{"formula": "CaTiO3 (orthorhombic)", "source": "lab-measured", "band gap [eV]": 3.6}
{"formula": "InAs (F-43m, sphalerite, 298 K)", "source": "lab-measured", "band gap [eV]": 0.36}
{"formula": "CuI (approximate value)", "source": "lab-measured", "band gap [eV]": 3.1}
{"formula": "Si (film, apparent gap, heavily B-doped p+, about 1e20 cm-3, narrowed by doping, base current Arrhenius plot)", "source": "lab-measured", "band gap [eV]": 1.03}
{"formula": "GaN (direct, 0 K)", "source": "lab-measured", "band gap [eV]": 3.5}
{"formula": "Cu2O (from conductivity slope or optical absorption edge, not stated which, 298 K)", "source": "lab-measured", "band gap [eV]": 2.1}
{"formula": "Fe2O3 (R-3c, hematite, d-d transition)", "source": "lab-measured", "band gap [eV]": 2.2}
{"formula": "SiC (P63mc, 4H)", "source": "lab-measured", "band gap [eV]": 3.3}
{"formula": "AlSb (indirect, 300 K)", "source": "lab-measured", "band gap [eV]": 1.6}
{"formula": "CuBi2O4 (photocathode material)", "source": "lab-measured", "band gap [eV]": 1.5}
{"formula": "CuBr (F-43m, zincblende)", "source": "lab-measured", "band gap [eV]": 2.98}
{"formula": "Bi12SiO20 (298 K)", "source": "lab-measured", "band gap [eV]": 3.25}
{"formula": "AgBr (bromirite, indirect, 298 K)", "source": "lab-measured", "band gap [eV]": 2.5}
{"formula": "FeSi2 (β, high-purity)", "source": "lab-measured", "band gap [eV]": 0.8}
{"formula": "CuGa0.75In0.25Se2 (film, spray pyrolysis)", "source": "lab-measured", "band gap [eV]": 1.35}
{"formula": "HfO2 (film, monoclinic, XPS and XAS)", "source": "lab-measured", "band gap [eV]": 5.7}